Measured properties

Na2Co(SCN)4(H2O)8 (julienite) by measurement -> density 1.65 g/cm³
Ca2Al2SiO7 (P-421m, gehlenite) by measurement -> density 3.04 g/cm³
MnS (F-43m, cubic, F-43m, theoretical (X-ray) density) by measurement -> density 3.265 g/cm³
Ge (listed as specific gravity) by measurement -> density 5.323 g/cm³
LiAlH4 (relative density) by measurement -> density 0.917 g/cm³
TaF5 by measurement -> density 5.2 g/cm³
B4C (theoretical (full) density) by measurement -> density 2.52 g/cm³
Mn2GeO4 (Pnma, α, olivine type) by measurement -> density 4.82 g/cm³